Reported measurements

CoBr2 (298 K) by measurement -> density 4.9 g/cm³
V2C (hexagonal, theoretical (fully dense)) by measurement -> density 5.8 g/cm³
Ag3SbS3 (pyrargyrite, specific gravity of natural mineral) by measurement -> density 5.8 g/cm³
Ca(Al2Si4)O12(H2O)4 (C2/m, laumontite) by measurement -> density 2.3 g/cm³
FeTiO3 (ilmenite, 293 K) by measurement -> density 4.8 g/cm³
Y (specific gravity) by measurement -> density 4.5 g/cm³
CdSnP2 (chalcopyrite) by measurement -> density 4.9 g/cm³
Mn(OH)2 (pyrochroite, specific gravity, natural mineral, 298 K) by measurement -> density 3.3 g/cm³
Cu (298 K) by measurement -> density 8.9 g/cm³
ZrAl by measurement -> density 5 g/cm³
CuFeS2 (chalcopyrite, specific gravity) by measurement -> density 4.2 g/cm³
NaNO3 (nitratine) by measurement -> density 2.3 g/cm³